composition, source, static permittivity
"BaTiO3 (at about 3 GHz, lossy (tan delta 0.3), guide value, 298 K)", lab-measured, 600
"BaTiO3 (tetragonal, [111]-poled multidomain, 12 um domains, constant stress, along [111], 298 K)", lab-measured, 1921
GaAs (table mostly at 300 K), lab-measured, 13.13
"GaN (P63mc, wurtzite, along c)", lab-measured, 10.6
KCl (300 K), lab-measured, 4.86
"BaTiO3 (free, constant stress, along c)", lab-measured, 168
K0.5Na0.5NbO3 (ceramic), lab-measured, 420
"KH2PO4 (constant stress, along c)", lab-measured, 21
K0.5Na0.5NbO3 (approximate value), lab-measured, 290
"TiO2 (P42/mnm, rutile, at 100 kHz, in the basal plane, 298 K)", lab-measured, 86
"SnSe (along b, 298 K)", lab-measured, 62
"ZnS (hexagonal, constant stress, along c)", lab-measured, 8.7
"YbTiNbO6 (ceramic, at 7.4 GHz)", lab-measured, 22
"Al2O3 (ceramic, 293 K)", lab-measured, 8.5
"Lu2O3 (cubic, bulk value)", lab-measured, 12.5
"Ba3MgTa2O9 (ceramic, perovskite, microwave, 7 GHz)", lab-measured, 25